- Co(OH)2 (β, 298 K): formation enthalpy (experimental) -545 kJ/mol
- Li2SO3: formation enthalpy (experimental) -1170 kJ/mol
- Cu2Te (298.15 K): formation enthalpy (experimental) -42 kJ/mol
- Cu0.8Tl4.2Te3 (298 K): formation enthalpy (experimental) -206 kJ/mol
- AgCl (cubic, 298 K): formation enthalpy (experimental) -127 kJ/mol
- TlI (orthorhombic, 298 K): formation enthalpy (experimental) -123 kJ/mol
- SiC (F-43m, β, 298 K): formation enthalpy (experimental) -73 kJ/mol
- MnB (298 K): formation enthalpy (experimental) -75 kJ/mol
- NaAlSi3O8 (high albite, 298 K): formation enthalpy (experimental) -3920 kJ/mol
- V2O3 (R-3c, corundum, 298.15 K): formation enthalpy (experimental) -1220 kJ/mol
- CrCl2 (298 K): formation enthalpy (experimental) -411 kJ/mol
- InAs (298 K): formation enthalpy (experimental) -58 kJ/mol
- S (monoclinic (β), relative to orthorhombic sulfur, 298.15 K): formation enthalpy (experimental) 0.36 kJ/mol
- Rb2O (Fm-3m, antifluorite, 298 K): formation enthalpy (experimental) -330 kJ/mol
- TiO2 (298 K): formation enthalpy (experimental) -945 kJ/mol
- BeCl2(NH3)2 (298.15 K): formation enthalpy (experimental) -844 kJ/mol
- FeP (298 K): formation enthalpy (experimental) -126 kJ/mol
- PbCrO4 (298 K): formation enthalpy (experimental) -931 kJ/mol
- KBr (298 K): formation enthalpy (experimental) -394 kJ/mol
- Mg0.17UO2.95 (298.15 K): formation enthalpy (experimental) -1290 kJ/mol
- Al2O3 (α, corundum, 298.15 K): formation enthalpy (experimental) -1680 kJ/mol
- KCl (sylvite, 298.15 K): formation enthalpy (experimental) -436 kJ/mol
- CrB2 (hexagonal): formation enthalpy (experimental) -130 kJ/mol
- Ta2O5 (β, orthorhombic): formation enthalpy (experimental) -2050 kJ/mol
- Pt2Pu (298 K): formation enthalpy (experimental) -190 kJ/mol
- NiCr2O4 (298 K): formation enthalpy (experimental) -1370 kJ/mol
- TiBr2 (298 K): formation enthalpy (experimental) -407 kJ/mol
- SnTe3O8 (cubic, 296 K): formation enthalpy (experimental) -1610 kJ/mol
- Cu2O (α, 298 K): formation enthalpy (experimental) -167 kJ/mol
- CaHPO4(H2O)2 (298 K): formation enthalpy (experimental) -2400 kJ/mol
- MgH2: formation enthalpy (experimental) -76 kJ/mol
- WS2 (P63/mmc, C7, 298.15 K): formation enthalpy (experimental) -259 kJ/mol